According to lab measurements, K2Cr2O7 (triclinic, 298 K) has a density of 2.7 g/cm³.
In the laboratory, (NH4)2Cr2O7 (298 K) shows a density of 2.2 g/cm³.
In the laboratory, K (Im-3m, bcc, given as specific gravity, 273 K) shows a density of 0.86 g/cm³.
According to lab measurements, CaCl2(H2O)1 (298 K) has a density of 2.2 g/cm³.
In the laboratory, Ce2(SO4)3(H2O)9 (hexagonal) shows a density of 2.8 g/cm³.
According to lab measurements, Co (P63/mmc, hcp, 298 K) has a density of 8.8 g/cm³.
In the laboratory, NiAs3 (Im-3, skutterudite) shows a density of 6.4 g/cm³.
According to lab measurements, ZnAl2S4 (Fd-3m, spinel) has a density of 3.3 g/cm³.
According to lab measurements, SnO2 (P42/mnm, cassiterite, from specific gravity) has a density of 7 g/cm³.
In the laboratory, AsSe4 (amorphous) shows a density of 4.5 g/cm³.
According to lab measurements, Fe2O3 (hematite, specific gravity of mineral, rounded) has a density of 5 g/cm³.
In the laboratory, Al2V10O28(H2O)22 (Cmme, powder, directly measured, not X-ray) shows a density of 2.4 g/cm³.
According to lab measurements, PuCl3 (hexagonal, 298 K) has a density of 5.7 g/cm³.
In the laboratory, Na3Li3Al2F12 (Ia-3d, cryolithionite, measured specific gravity) shows a density of 2.8 g/cm³.
In the laboratory, In5La4S13 (Pbam, Nd4In5S13 type, X-ray density) shows a density of 5 g/cm³.
According to lab measurements, Sm3Ga5O12 (Ia-3d, garnet, cubic, 293 K) has a density of 6.9 g/cm³.
According to lab measurements, Mg3Si4O10(OH)2 (talc, 290 K) has a density of 2.6 g/cm³.
According to lab measurements, Bi2S3 (Pnma, bismuthinite) has a density of 6.8 g/cm³.
In the laboratory, Al (nominal density) shows a density of 2.7 g/cm³.
According to lab measurements, AgGaS2 (298 K) has a density of 4.7 g/cm³.
In the laboratory, KFe(SO4)2(H2O) (P21/m, krausite) shows a density of 2.8 g/cm³.
According to lab measurements, Tb (P63/mmc, hcp, 298 K) has a density of 8.2 g/cm³.
According to lab measurements, Ca5(SiO4)2SO4 (Pnma, silicocarnotite type) has a density of 3 g/cm³.
According to lab measurements, Ca(Ho0.5Nb0.5)O3 (perovskite-type) has a density of 5.5 g/cm³.
In the laboratory, CdF2 shows a density of 6.4 g/cm³.
In the laboratory, Ce (Fm-3m, fcc, 298 K) shows a density of 6.8 g/cm³.
According to lab measurements, Sc(PO3)3 (I-43d) has a density of 2.5 g/cm³.
In the laboratory, SrBr2 (tetragonal) shows a density of 4.2 g/cm³.
According to lab measurements, CaMg(CO3)2 (dolomite, specific gravity, low impurity content) has a density of 2.9 g/cm³.
In the laboratory, HgAl2Te4 shows a density of 5.8 g/cm³.
In the laboratory, K (Im-3m, bcc, 100 K) shows a density of 0.89 g/cm³.
According to lab measurements, Mg7Al18Si3O40 (sapphirine) has a density of 3.5 g/cm³.